Experimental results

[experimental] ZnSO4(H2O)7 (orthorhombic, 298 K): elastic constant C13 = 20 GPa
[experimental] PbMoO4 (293 K): elastic constant C13 = 50.7 GPa
[experimental] Mg2SiO4 (forsterite (olivine), 298 K): elastic constant C13 = 69 GPa
[experimental] Ag3AsS3 (R3c, proustite, 298 K): elastic constant C13 = 29.6 GPa
[experimental] Co (P63/mmc, hcp, 298 K): elastic constant C13 = 102.7 GPa
[experimental] AgGaS2: elastic constant C13 = 59.2 GPa
[experimental] AgI (P63mc, wurtzite, 298 K): elastic constant C13 = 19.6 GPa
[experimental] Ti (73 K): elastic constant C13 = 68 GPa
[experimental] Mg0.8Fe0.2SiO3 (orthorhombic pyroxene, 298 K): elastic constant C13 = 54.8 GPa
[experimental] SiO2 (α-quartz, cultured quartz, constant electric field, 296 K): elastic constant C13 = 11.938 GPa
[experimental] KMg3AlSi3O10(OH)2 (phlogopite, natural crystal, monoclinic treated as hexagonal, 298 K): elastic constant C13 = 25.8 GPa
[experimental] Ru (P63/mmc, hcp, 298 K): elastic constant C13 = 168.2 GPa